Reported measurements

formula & method & static permittivity \\
\hline
Al2O3 (R-3c, sapphire (α-alumina), along a) & experiment & 9.34 \\
Na2CO3 (anhydrous, 293 K) & experiment & 8.4 \\
Mg2Al4Si5O18 (ceramic, cordierite, at 1 kHz, bulk density 2.3 g/cm3, 0-1% water absorption, 298 K) & experiment & 5.3 \\
GaAs (cubic) & experiment & 13 \\
CaSO4(H2O)2 (gypsum, along b) & experiment & 5.15 \\
Sr2Nb2O7 (at 1 kHz, along c, 298 K) & experiment & 43 \\
KSr2Nb5O15 (single domain, at 15 kHz, 11 mol% K2O, 40 SrO, 49 Nb2O5, along c, 295 K) & experiment & 490 \\
TlBr (Pm-3m, CsCl type) & experiment & 30.6 \\
Sm0.5Li0.29Na0.21TiO3 (perovskite, at 10 GHz) & experiment & 80 \\
GaN (hexagonal, neither constant stress nor constant strain, along c) & experiment & 10.4 \\
SiO2 (quartz, at ultrasonic frequency, along c, 298 K) & experiment & 4.68 \\
CaCO3 (calcite, Iceland spar, at 400 MHz, in the basal plane) & experiment & 8.5 \\